By experiment, one obtains for Ca4Al2O6(SO4)(H2O)12 (at 589 nm, monosulfate AFm, in the basal plane) a refractive index of 1.504.